Task: give the experimental result for K (sublimation energy).
Answer: cohesive energy 0.94 eV per atom

Task: give the experimental result for Cl2 (solid, at the melting point, 172 K).
Answer: cohesive energy 1.39 eV per atom

Q: What cohesive energy has been measured for Ce (standard sublimation enthalpy)?
A: 4.22 eV per atom.

Q: What cohesive energy has been measured for Cu (fcc)?
A: 3.49 eV per atom.

Q: What cohesive energy has been measured for Re (hcp)?
A: 8.03 eV per atom.

Task: give the experimental result for AlN.
Answer: cohesive energy 5.76 eV per atom

Task: give the experimental result for SbCl3.
Answer: cohesive energy 2.61 eV per atom

Task: give the experimental result for Co (0 K).
Answer: cohesive energy 4.387 eV per atom

Task: give the experimental result for LaF3.
Answer: cohesive energy 6.13 eV per atom

Q: What cohesive energy has been measured for Mo (Im-3m, bcc)?
A: 6.81 eV per atom.

Q: What cohesive energy has been measured for FeS2 (marcasite)?
A: 3.92 eV per atom.

Task: give the experimental result for CoBr2.
Answer: cohesive energy 3.1 eV per atom

Q: What cohesive energy has been measured for O (solid, at melting point)?
A: 2.6 eV per atom.

Q: What cohesive energy has been measured for Yb (0 K)?
A: 1.6 eV per atom.

Q: What cohesive energy has been measured for Se (hexagonal)?
A: 2.46 eV per atom.

Q: What cohesive energy has been measured for Ta (298 K)?
A: 8.67 eV per atom.